composition	unit cell (measured)
V(NH3)6Br2 (powder, face-centred cubic, isomorphous with [Ni(NH3)6]Br2)	a = 10.5 Å
SrCoO2.5 (brownmillerite)	a = 15.778 Å, b = 5.574 Å, c = 5.47 Å
TlCl (Pm-3m, CsCl type (B2))	a = 3.838 Å
KFe3(SO4)2(OH)6 (jarosite, typical value)	c = 17.24 Å
As2O3 (arsenolite)	a = 11.06 Å
NdFe11Ti (I4/mmm, polycrystal, ThMn12 type, melt-spun at 35 m/s, partly amorphous sample)	a = 8.528 Å, c = 4.809 Å
BiCoO3 (P4mm, tetragonal perovskite, above the Néel temperature)	a = 3.729 Å, c = 4.724 Å
U2MnNi3 (P63/mmc, MgNi2 type)	a = 4.986 Å, c = 16.453 Å
Cu2MnSiTe4 (tetragonal)	a = 5.983 Å, c = 11.724 Å
MnOOH (feitknechtite (β))	a = 3.32 Å, c = 4.71 Å
Yb(OH)3 (hexagonal)	a = 6.2 Å, c = 3.46 Å
TiTe2 (hexagonal)	a = 3.76 Å
BaBe2Si2O7 (barylite)	a = 9.79 Å, b = 11.65 Å, c = 4.63 Å
Ge0.07GaN (P63mc, film, wurtzite, sputtered at 300 C, 120 W)	a = 3.19 Å, c = 5.18 Å
KSn2Li3Si12O30 (P6/mcc, brannockite)	a = 10.002 Å, c = 14.263 Å
SbI3 (β)	a = 7.281 Å, b = 10.902 Å, c = 8.946 Å
Ta (film, α (bcc), sputtered, may contain interstitial nitrogen)	a = 3.32 Å
V13O16 (I41/amd, powder, ordered tetragonal phase)	a = 11.72 Å, c = 8.245 Å
FeF3(H2O)3 (α)	a = 9.49 Å, c = 9.58 Å
Rb2S	a = 7.665 Å
Re3P4 (monoclinic)	a = 12.18 Å
Al72.2Ni10Co17.8 (decagonal quasicrystal, basic Co-rich, period along tenfold axis, rounded, along c)	c = 8 Å
PtSn (P63/mmc, NiAs type (B8))	a = 4.11 Å, c = 5.44 Å
GaN (hexagonal)	a = 3.18 Å, c = 5.166 Å